Laboratory data

By experiment, one obtains for PbTe (low wavevector limit) a zone-centre TO phonon of 1 THz.

Measurements on Si (Fd-3m, diamond, degenerate LTO mode at zone centre, 296 K) yield a zone-centre TO phonon of 16 THz.

By experiment, one obtains for Si (Fd-3m, diamond, degenerate LO and TO at zone centre) a zone-centre TO phonon of 16 THz.